Laboratory data

composition	defect level above the valence band (lab-measured) [eV]
Si (double donor (+/++), tetrahedral interstitial Ti, for Ti)	0.26
SiC (6H, acceptor, heavily doped, Al concentration 1e21 cm-3, for Al)	0.1
Si (diffused Fe, level depends on quenching rate, for Fe)	0.4
GaN (acceptor, tentative attribution, for Ga vacancy)	1.08